Values from experiment

formula, source, defect level below the conduction band [meV]
"SiC (6H, donor, quasicubic (k) site, thermal ionization, for N)", measured, 137.6
"GaP (donor, P site, for Te, 20 K)", measured, 92.6
"ZnSe (donor, for In)", measured, 28.9
"SiC (R3m, 15R, donor, shallower level (ED1), for N)", measured, 34